Experimental results

According to lab measurements, GaAs (298 K) has an electron mobility of 6500 cm²/(V s).

In the laboratory, In2Te3 (F-43m, sphalerite, high-temperature form, 300 K) shows an electron mobility of 50 cm²/(V s).

In the laboratory, MgGa2O4 (Fd-3m, 2e+18 carriers per cm³, spinel, highest measured value, n-type, 298 K) shows an electron mobility of 7 cm²/(V s).

According to lab measurements, Al0.83Ga0.17As (7e+17 carriers per cm³, n-type, Si-containing, Hall, 300 K) has an electron mobility of 85 cm²/(V s).

In the laboratory, InN (film, 5e+16 carriers per cm³, n-type, RF reactive ion sputtered, maximum reported) shows an electron mobility of 2700 cm²/(V s).

In the laboratory, In2O3 (bixbyite, typical single-crystal value, 300 K) shows an electron mobility of 160 cm²/(V s).

According to lab measurements, CdS (P63mc, wurtzite, 300 K) has an electron mobility of 350 cm²/(V s).

According to lab measurements, C (Fd-3m, diamond, undoped bulk) has an electron mobility of 2200 cm²/(V s).

According to lab measurements, Si (Hall) has an electron mobility of 1750 cm²/(V s).

In the laboratory, Si (diamond, Hall, 300 K) shows an electron mobility of 1300 cm²/(V s).

In the laboratory, In2O3 (film, 7e+20 carriers per cm³, undoped, ion plated, Hall) shows an electron mobility of 70 cm²/(V s).

According to lab measurements, GaAs (doped n-type, plasma frequency 135 cm-1, Hall) has an electron mobility of 2900 cm²/(V s).

In the laboratory, InP (film, maximum reported, thin layers, 77 K) shows an electron mobility of 120520 cm²/(V s).

In the laboratory, PbTe (2.1e+19 carriers per cm³, n-type, 0.53 at.% Bi, Hall, 77 K) shows an electron mobility of 2800 cm²/(V s).

According to lab measurements, KCl (drift, 298 K) has an electron mobility of 10 cm²/(V s).

According to lab measurements, TbB6 (ceramic, hot-pressed, zero porosity, single-band model, Hall, 298 K) has an electron mobility of 12.2 cm²/(V s).

According to lab measurements, C (film, diamond, P-doped (001) film) has an electron mobility of 400 cm²/(V s).

According to lab measurements, BN (P63/mmc, film, 1e+16 carriers per cm³, hexagonal, Si-doped n-type epilayer, large scatter (± 24), Hall, 850 K) has an electron mobility of 48 cm²/(V s).

In the laboratory, AlAs (F-43m, 1e+19 carriers per cm³, zincblende, 77 K) shows an electron mobility of 18 cm²/(V s).

According to lab measurements, GaAs (n-type, Se-implanted layer (350 keV, 5e12 cm-2), annealed 900 C 25 s, approximate, Hall) has an electron mobility of 4000 cm²/(V s).

According to lab measurements, CdS (3.1e+18 carriers per cm³, n-type, Ga-doped, Hall, 298 K) has an electron mobility of 228 cm²/(V s).

In the laboratory, GaAs (low field, 298 K) shows an electron mobility of 7500 cm²/(V s).

According to lab measurements, InSb (F-43m, 1e+17 carriers per cm³, zincblende, approximate, doping about 1e17 cm-3, 77 K) has an electron mobility of 150000 cm²/(V s).

According to lab measurements, SiC (hexagonal (listed as wurtzite)) has an electron mobility of 300 cm²/(V s).